{"formula": "Na (polycrystal, first term of two-exponential fit, for Na, 195 to 371 K)", "source": "lab-measured", "activation energy of diffusion [kJ/mol]": 48.15}